compound & method & unit cell \\
\hline
TiC0.97 (298 K) & experiment & a = 4.33 Å \\
N2 (hexagonal, 39 K) & experiment & a = 4.04 Å, c = 6.6 Å \\
P4S3 (orthorhombic) & experiment & a = 9.66 Å, b = 10.6 Å, c = 13.67 Å \\
Pd3Ta (I4/mmm, D022) & experiment & a = 3.88 Å, c = 7.98 Å \\
PrOs4As12 (Im-3, filled skutterudite) & experiment & a = 8.53 Å \\
CaH2 (PbCl2 type) & experiment & a = 5.94 Å, b = 6.84 Å, c = 3.6 Å \\
CaF2 (fluorite) & experiment & a = 5.46 Å \\
SrPd(CN)4(H2O)5 (monoclinic) & experiment & a = 10.64 Å, b = 15.51 Å, c = 7.26 Å \\
ErNi4B (P6/mmm, 298 K) & experiment & c = 6.93 Å \\
Al6Si2O13 (mullite 3:2) & experiment & a = 7.56 Å, b = 7.69 Å, c = 2.88 Å \\
Ba3ZnTa2O9 (ceramic, sintered 1650 C, 2 h) & experiment & c = 7.09 Å \\
Cr2S3 (P-31c, hexagonal) & experiment & a = 5.94 Å, c = 11.19 Å \\
Gd3Fe5O11.4F0.6 (Ia-3d, garnet) & experiment & a = 12.44 Å \\
CrSi2 (P6222, C40, as cast) & experiment & a = 4.43 Å, c = 6.37 Å \\
La0.67Ba0.33Mn0.95Ti0.05O3 (film, tetragonal perovskite, pseudocubic cell, 97 nm epitaxial film strained on SrTiO3(001)) & experiment & c = 3.94 Å \\
Ir3Si2 (P63/mmc, NiAs type) & experiment & a = 3.96 Å, c = 5.13 Å \\
Sr3In2P4 (orthorhombic) & experiment & a = 16.32 Å, b = 6.83 Å, c = 4.29 Å \\
BaUO3 (perovskite) & experiment & a = 4.41 Å \\
Na2PrO3 (Fm-3m, rock salt) & experiment & a = 4.85 Å \\
NiP2 (NiP2 type, monoclinic) & experiment & b = 5.62 Å \\
PbSbO2Cl (nadorite) & experiment & a = 5.6 Å, b = 12.22 Å, c = 5.44 Å \\
Sb2S2O (kermesite) & experiment & b = 8.21 Å \\
CuNiSbS3 (lapieite) & experiment & a = 7.42 Å, b = 12.51 Å, c = 4.9 Å \\
Tl2Ba2Ca2Cu3O10 (tetragonal 2223) & experiment & a = 3.85 Å, c = 35.88 Å \\